Reported measurements

Researchers measured MnTe (P63/mmc, NiAs type (B8)) and found that its unit cell is a = 4.146 Å, c = 6.709 Å.
Researchers measured (ZrO2)92(Y2O3)7.9(Tb4O7)0.1 (Fm-3m, powder, cubic (c-ZrO2), as-grown, before annealing) and found that its unit cell is a = 5.138 Å.
Researchers measured Tl2CdNi(NO2)6 (J2_1 or related cubic structure) and found that its unit cell is a = 10.39 Å.
When Ba(OH)2(H2O)8 is measured, the unit cell is a = 9.274 Å, b = 9.26 Å, c = 11.817 Å.
Researchers measured CaAl2Al2Si2O10(OH)2 (margarite 2M, 298 K) and found that its unit cell is a = 5.13 Å.
Researchers measured K2HgNi(NO2)6 (J2_1 or related) and found that its unit cell is a = 10.31 Å.
Researchers measured RbH2PO4 (I-42d, paraelectric tetragonal, 298 K) and found that its unit cell is a = 7.607 Å, c = 7.299 Å.
When TiRh3 (Pm-3m, AuCu3 type, alloys with 73 to 80 at.% Rh) is measured, the unit cell is a = 3.823 Å.
When BeAl2O4 (chrysoberyl, Cr-doped (alexandrite)) is measured, the unit cell is a = 9.404 Å, b = 5.476 Å, c = 4.425 Å.
When K2MoO2F4(H2O) is measured, the unit cell is a = 6.214 Å, b = 6.192 Å, c = 18.079 Å.
Researchers measured Eu6Br(BO3)4 (P63mc) and found that its unit cell is a = 10.591 Å, c = 6.824 Å.
Researchers measured Pa (I4/mmm, body-centred tetragonal) and found that its unit cell is a = 3.925 Å, c = 3.238 Å.
When BaTiO3 (tetragonal) is measured, the unit cell is a = 3.98 Å, c = 4.03 Å.
When Na2Sn(OH)6 (R-3) is measured, the unit cell is a = 5.963 Å, c = 14.188 Å.
When La1.9Pb0.1CuO4 (tetragonal, nominal O4, 298 K) is measured, the unit cell is a = 3.801 Å, c = 13.191 Å.
Researchers measured RuO2 (P42/mnm, tetragonal, TiO2 type) and found that its unit cell is a = 4.519 Å, c = 3.116 Å.